Experimental results

## Sn (for Sn, along c, 443 K)
Measured results
diffusion coefficient: 1.81e-12 cm²/s

## Zr (P63/mmc, α, for Ni, in the basal plane, 1123 K)
Measured results
diffusion coefficient: 1.6e-06 cm²/s

## Cu0.603Ag0.129Au0.268 (fcc, ternary interdiffusion, main coefficient, Au as solvent, for Ag, 998 K)
Measured results
diffusion coefficient: 3.1e-10 cm²/s

## K (Im-3m, bcc, for K, 220.8 K)
Measured results
diffusion coefficient: 9.02e-11 cm²/s

## Fe (δ, at melting point, for Ni, 1809 K)
Measured results
diffusion coefficient: 2.65e-07 cm²/s

## Fe0.6Al0.4 (for H, 298 K)
Measured results
diffusion coefficient: 4.4e-09 cm²/s

## Ti (β, approximate value, for Ti, 1198 K)
Measured results
diffusion coefficient: 6e-10 cm²/s

## Si (nitrogen ambient anneal, dislocated silicon, for C, 1173 K)
Measured results
diffusion coefficient: 6e-14 cm²/s

## Fe (γ, for C, 1223 K)
Measured results
diffusion coefficient: 1.3e-07 cm²/s

## HgSe (interdiffusion, metal saturated, extrapolated to pure compound, for Cd, 723 K)
Measured results
diffusion coefficient: 2e-10 cm²/s

## Si (extrinsic n-type, doped with 1E20 cm-3 P, for Co, 973 K)
Measured results
diffusion coefficient: 2e-09 cm²/s

## CdTe (self-diffusion, near the melting point, for Te)
Measured results
diffusion coefficient: 1e-09 cm²/s

## Fe (2.2 at% C, for C, 1463 K)
Measured results
diffusion coefficient: 1.88e-06 cm²/s

## Si (for P, 1373 K)
Measured results
diffusion coefficient: 1.43e-13 cm²/s

## Pb (Fm-3m, fcc, for Pb, 500 K)
Measured results
diffusion coefficient: 7.32e-12 cm²/s

## Si (6.3e+19 carriers per cm³, n-type doped, for P, 1525 K)
Measured results
diffusion coefficient: 9.2e-12 cm²/s

## Zn (P63/mmc, hcp, for Zn, along c, 554 K)
Measured results
diffusion coefficient: 2.5e-10 cm²/s

## Pd80Si20 (amorphous, for H, 332 K)
Measured results
diffusion coefficient: 4.1e-08 cm²/s

## Ti (zero magnetic field, for Ni, 1179.3 K)
Measured results
diffusion coefficient: 3.91e-08 cm²/s

## Ti (Im-3m, β, partial diffusion coefficient, for Fe, 1273 K)
Measured results
diffusion coefficient: 2.9e-08 cm²/s

## W (for U, 2000 K)
Measured results
diffusion coefficient: 1.3e-11 cm²/s

## V0.09Zr0.09Ti0.82 (main ternary interdiffusion coefficient, Ti solvent-fixed frame, for Zr, 1073 K)
Measured results
diffusion coefficient: 4.4e-10 cm²/s

## LiGa (β, self-diffusion, derived from chemical diffusion, Li-poor side (below about 48 at.% Li), for Li, 688 K)
Measured results
diffusion coefficient: 1.1e-06 cm²/s

## Ti (polycrystal, α, for Co, 1129 K)
Measured results
diffusion coefficient: 6.65e-08 cm²/s

## Cu2S (low-temperature chalcocite, for Cu, 346 K)
Measured results
diffusion coefficient: 2.8e-10 cm²/s

## Fe (for N, 323 K)
Measured results
diffusion coefficient: 2e-15 cm²/s

## SiO2 (amorphous, for O2, 1273 K)
Measured results
diffusion coefficient: 6.6e-09 cm²/s

## Ge (for Ga, 923 K)
Measured results
diffusion coefficient: 1.2e-15 cm²/s

## Si (intrinsic, approximate, for Sb, 1173 K)
Measured results
diffusion coefficient: 8e-17 cm²/s

## SiC (assuming normal distribution, for Ga, 2323 K)
Measured results
diffusion coefficient: 2.8e-13 cm²/s

## La0.8Sr0.2Mn0.2Fe0.8O3 (perovskite, tracer D*, oxygen content 3+delta, for O, 973 K)
Measured results
diffusion coefficient: 1e-13 cm²/s

## Ni (γ, for O, 1273 K)
Measured results
diffusion coefficient: 8e-09 cm²/s